Experimental results

- CuInS2 (donor, for In on Cu site): defect level below the conduction band (measured) 145 meV
- Ge (for P): defect level below the conduction band (measured) 12.76 meV
- ZnSe (interstitial donor, for Li): defect level below the conduction band (measured) 26 meV
- Si (donor, 1S ground state, lowest valley-orbit level, for P): defect level below the conduction band (measured) 45.5 meV
- CdTe (donor, halogen on Te site, electron trap depth, for Cl): defect level below the conduction band (measured) 28 meV
- Si (donor, thermal ionisation energy, for Se): defect level below the conduction band (measured) 300 meV
- Ge (donor, substitutional, for P): defect level below the conduction band (measured) 12.76 meV
- C (Fd-3m, diamond, donor, from pair spectra taking boron acceptor at 370 meV, for P): defect level below the conduction band (measured) 650 meV
- Si (donor, neutral, ground state 1s(A1), isolated tetrahedral site, for Bi, 10 K): defect level below the conduction band (measured) 71 meV
- Si (donor, 1s(A1) ground state, for As): defect level below the conduction band (measured) 53.76 meV
- Ga2O3 (C2/m, film, 9.6e+15 carriers per cm³, β, donor, doping-dependent activation energy, for Si): defect level below the conduction band (measured) 45.6 meV
- TiO2 (I41/amd, polycrystal, anatase, deep level, for O vacancy): defect level below the conduction band (measured) 2000 meV
- CdTe (donor, Cd site, for In): defect level below the conduction band (measured) 14.08 meV
- GaP (donor, the other tetrahedral interstitial site, for Li): defect level below the conduction band (measured) 56 meV
- GaP (donor, P site, for Te, 20 K): defect level below the conduction band (measured) 92.6 meV
- ZnO (donor, interstitial, tentative assignment, thermal activation energy, for H): defect level below the conduction band (measured) 37 meV
- CdS (donor, S site, for Cl): defect level below the conduction band (measured) 32.7 meV
- GaP (isoelectronic electron trap, N on P site, for N): defect level below the conduction band (measured) 9 meV
- GaN (donor, activation energy, for Si): defect level below the conduction band (measured) 30 meV
- ZnO (donor, for H): defect level below the conduction band (measured) 37 meV
- SiC (P63mc, 6H, donor, one of two deeper levels, for N): defect level below the conduction band (measured) 138 meV
- GaP (donor, P site, for S): defect level below the conduction band (measured) 104.1 meV
- SiC (6H, donor, hexagonal (h) C site, thermal ionization, for N): defect level below the conduction band (measured) 81 meV
- Si (Fd-3m, diamond structure, donor, substitutional, for P): defect level below the conduction band (measured) 45 meV